Values from experiment

Bi24Fe2O39 (film, tetragonal, (201)-preferred orientation, sputtered, annealed at 450 C, on Pt) by measurement -> static permittivity 113
AgInSe2 (I-42d, chalcopyrite, along c) by measurement -> static permittivity 11
LaGaO3 (GdFeO3 type) by measurement -> static permittivity 25
HfO2 (film, solution-processed, polycrystalline, low density, annealed at 600 C) by measurement -> static permittivity 13
InSe (hexagonal, along c) by measurement -> static permittivity 5.4
BaTiO3 (tetragonal, free (constant stress), single-domain, along a, 298 K) by measurement -> static permittivity 2920
KSr2Nb5O15 (tetragonal, along c, 298 K) by measurement -> static permittivity 1000
Na0.82Cd0.18NbO3.09 (ceramic, poled ceramic, along poling direction, 298 K) by measurement -> static permittivity 2500
Ba4.5Gd9Ti18O54 (ceramic, microwave frequency) by measurement -> static permittivity 76
SiO2 (amorphous, fused silica, at 100 Hz, 298 K) by measurement -> static permittivity 3.9
LaGaO3 (orthorhombic perovskite) by measurement -> static permittivity 27
K3Li2Nb5O15 (tetragonal, along c, 298 K) by measurement -> static permittivity 100
ZnSe (F-43m, zincblende, 300 K) by measurement -> static permittivity 8.4
LiTaO3 (real part, pyroelectric detector material) by measurement -> static permittivity 46
LaSrAlO4 (ceramic, at microwave frequency, sintered at 1450 C) by measurement -> static permittivity 17
Sr(Sm0.5Nb0.5)O3 (ceramic, microwave) by measurement -> static permittivity 36
Pb0.5Ca0.5Cr0.5Nb0.5O3 (ceramic, at 4.6 GHz) by measurement -> static permittivity 43
PbZr0.52Ti0.48O3 (film, perovskite, at 100 Hz, 500 nm epitaxial film, Au top electrode, along [001]) by measurement -> static permittivity 1500
Li2SO4(H2O) (along polar axis, 298 K) by measurement -> static permittivity 8
Al2O3 (sapphire, at 100 MHz) by measurement -> static permittivity 9.4
C (Fd-3m, diamond, 298 K) by measurement -> static permittivity 5.7
Sm2CoTiO6 (ceramic, at 10 GHz) by measurement -> static permittivity 26
SrSO4 (celestite, along a) by measurement -> static permittivity 7.7
Al2O3 (alumina substrate material) by measurement -> static permittivity 10